Going from Li2BaSiSe4 to SiC (α), the energy gap rises from 2.47 eV to 3.0 eV.